Experimental results

Experiments find that SiO2 (coesite, Al-doped, about 400 ppmw Al, 298 K) has a monoclinic angle β of 120.29 °. Experiment gives IrAs2 a monoclinic angle β of 113.2 °. Experiments find that CaB2O2(OH)4 (vimsite) has a monoclinic angle β of 92 °. Experiment gives U2(BO4)(PO4) (synthesized at high pressure (12.5 GPa)) a monoclinic angle β of 102.52 °. Experiments find that Y(PO3)3 (monoclinic C-form, Ic setting) has a monoclinic angle β of 97.62 °. Experiment gives Na6Si3S8O (monoclinic) a monoclinic angle β of 90.561 °. Experiments find that Cs3BiCl6 (monoclinic, subcell, superstructure reflections neglected) has a monoclinic angle β of 99.7 °. Experiment gives NpSe3 (ZrSe3 type) a monoclinic angle β of 100.4 °. Experiments find that Ru(NH3)6Cl3 has a monoclinic angle β of 122.5 °. Experiments find that Fe2Al2(UO2)2(PO4)4(SO4)(OH)2(H2O)20 (coconinoite) has a monoclinic angle β of 105.7 °. Experiments find that Gd2Co3Ge5 (Lu2Co3Si5 type) has a monoclinic angle β of 91.65 °. Experiment gives NaNH4PO3F(H2O) a monoclinic angle β of 90.737 °. Experiments find that (Lu0.48Y0.52)2SiO5 (Ce-doped, 298 K) has a monoclinic angle β of 122.21 °. Experiments find that Pb7Sb8S19 (heteromorphite) has a monoclinic angle β of 90.55 °. Experiments find that H2O (ice V, high-pressure phase recovered to zero pressure, 98 K) has a monoclinic angle β of 109.2 °. Experiment gives Gd2O3 (monoclinic, precipitate in Ti alloy) a monoclinic angle β of 100.4 °.